Na0.82CoO2 (γ, magnetic transition, about 100% volume fraction, nominal composition) | experimental | Néel temperature 20 K
RbMnF3 | experimental | Néel temperature 84 K